KBr (at 300 nm, cubic, 298 K) was studied experimentally, and its refractive index equals 1.6482.